Experimental results

In the laboratory, Ag0.997Sb0.003 (dilute alloy, effective value) shows a vacancy formation energy of 1.1 eV.